Measured properties

Li2BeF4 (rhombohedral) by measurement -> birefringence 0.006
ZrSiO4 (I41/amd, at 589 nm, zircon, high zircon) by measurement -> birefringence 0.07
PbO2 (at 589 nm, plattnerite) by measurement -> birefringence 0.005
Be3Al2Si6O18 (beryl, goshenite, colourless gem variety) by measurement -> birefringence 0.008
CaTiSiO5 (at 589 nm, sphene) by measurement -> birefringence 0.134
LiNbO3 (at 650 nm) by measurement -> birefringence 0.0898
LiAlPO4F (amblygonite) by measurement -> birefringence 0.027
Na2B4O5(OH)4(H2O)3 (at 589 nm, tincalconite) by measurement -> birefringence 0.01
K3Sr3Li2Al4B6O20F (at 1064 nm) by measurement -> birefringence 0.06
CdSe (at 2600 nm) by measurement -> birefringence 0.0195
MgB3O3(OH)5(H2O)5 (at 589 nm, kurnakovite) by measurement -> birefringence 0.036
Al2O3 (R-3c, corundum, Cr-doped (ruby), hydrothermally grown) by measurement -> birefringence 0.008
Co3(AsO4)2(H2O)8 (at 589 nm, erythrite) by measurement -> birefringence 0.073
CoCO3 (at 590 nm, spontaneous magnetic birefringence in basal plane, light propagating along c, 4.2 K) by measurement -> birefringence 0.00025
SiO2 (high quartz (α-quartz in the source's naming), high-temperature phase, stable above 575 C) by measurement -> birefringence 0.0076
MgB3O3(OH)5(H2O)5 (at 589 nm, kurnakovite) by measurement -> birefringence 0.03
Be3Al2Si6O18 (at 589 nm, beryl, emerald, average figure) by measurement -> birefringence 0.006
BaSO4 (at 589 nm, barite) by measurement -> birefringence 0.012
SiO2 (at 550 nm, quartz) by measurement -> birefringence 0.00918
CaWO4 (I41/a, at 589 nm, scheelite) by measurement -> birefringence 0.016
CaC2 (at 589 nm) by measurement -> birefringence 0.05
(UO3)4(H2O)5 (orthorhombic, biaxial, ng - np) by measurement -> birefringence 0.12
Ca0.07Zr0.93O1.93 (quenched from melt, apparent rhombic form, gamma - alpha) by measurement -> birefringence 0.013
NaBePO4 (at 589 nm, beryllonite) by measurement -> birefringence 0.009
SiO2 (at 486 nm, quartz) by measurement -> birefringence 0.0093
LiNbO3 by measurement -> birefringence 0.095
SiO2 (quartz, rose quartz variety) by measurement -> birefringence 0.009
CaWO4 (I41/a, at 589 nm, scheelite) by measurement -> birefringence 0.017
CuSO4(H2O)5 (at 589 nm, chalcanthite) by measurement -> birefringence 0.03
CaTiSiO5 (at 589 nm, titanite) by measurement -> birefringence 0.15
KTiOAsO4 (at 1064 nm, nz - nx, 298 K) by measurement -> birefringence 0.0863
NaAl3(PO4)2(OH)4 (at 589 nm, brazilianite) by measurement -> birefringence 0.02